Reported measurements

Researchers measured Al (heat of sublimation at 25 C, 298 K) and found that its cohesive energy is 75 kcal/mol.
Researchers measured Mn (heat of formation of gaseous atoms) and found that its cohesive energy is 67 kcal/mol.